Reported measurements

NH4MnCrF6 (NH4MnFeF6 type) by measurement -> unit cell a = 7.808 Å, b = 12.755 Å, c = 10.501 Å
CaSrSiO4 (α'L) by measurement -> unit cell a = 20.871 Å, b = 9.496 Å, c = 5.6 Å
Pt2Ge (C22 type) by measurement -> unit cell c = 3.55 Å
PdPS (PdPS type, 298 K) by measurement -> unit cell c = 5.693 Å
Mg (hcp) by measurement -> unit cell a = 3.209 Å, c = 5.209 Å
Hg0.5Fe1.5SnS4 by measurement -> unit cell a = 10.56 Å
ZnO (P63mc, wurtzite, bulk) by measurement -> unit cell a = 3.25 Å
(H3O)RbCu6Ge2S8 (tetragonal) by measurement -> unit cell a = 10.429 Å, c = 3.692 Å
HoNi2B2C (I4/mmm, 298 K) by measurement -> unit cell c = 10.518 Å
Mn2O3 (Ia-3, Mn2O3 type, cI80) by measurement -> unit cell a = 9.408 Å
Co2FeGe by measurement -> unit cell a = 5.743 Å
Ag2ZnSnS4 (I-42m, pirquitasite, stannite type) by measurement -> unit cell a = 5.786 Å, c = 10.829 Å
KAlSi3O8 (microcline, Al/Si ordered) by measurement -> unit cell a = 8.59 Å, b = 12.97 Å, c = 7.22 Å
Li (Fm-3m, fcc A1, cold-worked at 78 K, 78 K) by measurement -> unit cell a = 4.4 Å
Rb2CrF6 (cubic) by measurement -> unit cell a = 8.506 Å
Cu2SnTe3 (tetragonal) by measurement -> unit cell a = 6.048 Å, c = 12.11 Å
CsFeF3 (Pm-3m, 3C perovskite) by measurement -> unit cell a = 4.283 Å
Na0.74TiSe2 by measurement -> unit cell a = 3.62 Å
CuGa0.5In0.5SSe (film, chalcopyrite, sphalerite subcell, spray-pyrolysed) by measurement -> unit cell a = 5.68 Å
Ti4Fe2O (Fd-3m, Fe3W3C type (E9_3)) by measurement -> unit cell a = 11.298 Å
Na3AlF6 (monoclinic, I2_6 type) by measurement -> unit cell a = 7.769 Å, b = 5.593 Å
NaZn13 (Fm-3c, NaZn13 type (D2_3)) by measurement -> unit cell a = 12.26 Å
Cu8SiS6 (orthorhombic) by measurement -> unit cell b = 6.901 Å
Al0.668Ga0.332N (film, wurtzite, strained 1.6 um epitaxial film on silicon, Al content from EDX) by measurement -> unit cell a = 3.144 Å, c = 5.056 Å
Y6Fe23 (Fm-3m, Th6Mn23 type) by measurement -> unit cell a = 12.1 Å
Np (α) by measurement -> unit cell a = 6.661 Å, c = 4.888 Å
LaMnO3.06 (orthorhombic, GdFeO3 type, Pnma setting, 12.0% Mn4+) by measurement -> unit cell b = 7.737 Å
RuO2 (P42/mnm, rutile) by measurement -> unit cell a = 4.49 Å, c = 3.106 Å
BeO (P63mc, wurtzite) by measurement -> unit cell a = 2.698 Å, c = 4.376 Å
YBa2(Cu0.94Ni0.06)3O6 (tetragonal, oxygen content nominal, d about 1) by measurement -> unit cell a = 3.879 Å, c = 11.745 Å
ZnGa2Te4 by measurement -> unit cell a = 5.925 Å, c = 11.85 Å
K(Ga0.5Na0.5)F3 (perovskite-type) by measurement -> unit cell a = 8.246 Å